Reported measurements

composition	defect level below the conduction band (measured) [meV]
Ge (single donor, ground state A1(1s), for P)	12.76
Si (donor, valley-orbit split 1s(E) state, not ground state, for P)	32.6
Si (donor, for Sb)	43.1
ZnSe (shallow donor, for Cl)	26.9
Al0.1Ga0.9As (film, deeper oxygen-related electron trap, acceptor-like, apparent emission activation energy, for O)	460
Ga2O3 (film, 9.6e+15 carriers per cm³, β, donor, activation energy falls with doping, for Si)	45.6
Si (donor ground state, for As)	53
SiC (P63mc, 6H, donor, cubic k2 site, for N)	142.4
SiC (R3m, 15R, donor, cubic site, for N)	112
Ge (donor, valley-orbit split excited 1s(T2) state, for As)	10
ZnO (P63mc, wurtzite, shallow donor, Zn site, for Al, 4.2 K)	51.6
ZnO (donor, for Al)	54.8
SiC (P63mc, 6H, donor, for N)	150
SiC (6H, donor, hexagonal (h) C site, thermal ionization, for N)	81
ZnSe (donor, Zn site, for In)	28.9
Ge (donor, approximate, for Sb)	9.6
SiC (6H, vanadium acceptor, k1 site, thermal activation energy, tentative assignment, for V, 150 to 320 K)	840
GaP (for Sn)	66
Ge (acceptor, Au2- level, for Au)	40
Ga2O3 (β, donor, for Ge)	17.5
GaAs (donor, for S)	5.89
GaAs (donor on As site, ground state, for S)	6.1
Si (film, donor, Sb-doped to about 1e17 cm-3, for Sb)	27.2
GaAs (double donor, +/0 transition, Ga site, for As antisite (EL2))	770